Forbidden gap
- iron(III) titanate (Fe2TiO5): 2.2 eV
- Ti0.95Zr0.05O2: 2.81 eV